Laboratory data

composition, source, linear thermal expansion coefficient [10⁻⁶/K]
"SiO2 (amorphous, fused silica, 278 to 308 K)", lab-measured, 0.52
"U (orthorhombic, along a, 293 K)", lab-measured, 23
"AlN (ceramic, 96-98% dense)", lab-measured, 4.8
"Pu (δ', face-centred tetragonal, average)", lab-measured, -65.6
"SiC (α, along c, 300 K)", lab-measured, 2.8
"BeO (ceramic, 99.5% pure, 298 to 473 K)", lab-measured, 6.4
"Mg2Al4Si5O18 (ceramic, cordierite, isostatically pressed, from talc and kaolin, fired at 1400 C, 298 to 1273 K)", lab-measured, 1.3
"Nd2O3 (hexagonal, 1323 to 1593 K)", lab-measured, 17.1
Nb4AlC3, lab-measured, 7.2
V (nominal average value), lab-measured, 8.3
TiB2 (above 500 C), lab-measured, 8.2
"Al2O3 (ceramic, sintered cutting-tool alumina)", lab-measured, 7.5